- (NH4)2BeF4 (290 K): elastic constant C33 (experimental) 31.82 GPa